| compound | electron mass [m_e], measured |
|---|---|
| GaAs (Gamma valley) | 0.063 |
| Mg2Sn (polycrystal, density-of-states, Sb-doped n-type, 298 K) | 2 |
| HgSe | 0.03 |
| Zn2SnO4 (Fd-3m, film, inverse spinel, at bottom of non-parabolic conduction band) | 0.15 |
| HgI2 (in the basal plane, 1.2 K) | 0.37 |
| Si (average of transverse and longitudinal masses) | 0.26 |
| Si (single averaged value, six minima) | 0.32 |
| PbTe (Fm-3m, cubic, longitudinal) | 0.22 |
| Co0.93Ni0.07SbS (density-of-states, single parabolic band analysis, n-type) | 6.12 |
| CuCl (F-43m, zincblende) | 0.4 |
| SrTiO3 (cubic, transverse) | 1.5 |
| AlAs (F-43m, zincblende, X valley, longitudinal, 300 K) | 1.1 |
| InSb (n-type, at Fermi level 10.55 meV above band edge, 4.2 K) | 0.017 |
| GaP (F-43m, zinc blende, transverse) | 0.25 |
| Si (Fd-3m, diamond, X valley, low temperature, transverse) | 0.191 |
| Cd3(As0.3P0.7)2 (1.2e+18 carriers per cm³, density-of-states, at the Fermi level, not band bottom, 90 K) | 0.041 |